Measured properties

TaBr5 (298 K) was studied experimentally, and its formation enthalpy equals -143 kcal/mol.
Na2Te (298 K) was studied experimentally, and its formation enthalpy equals -84 kcal/mol.